RbCuTeS3 and Cu2O have bandgaps of 1.95 and 2.1 eV, respectively.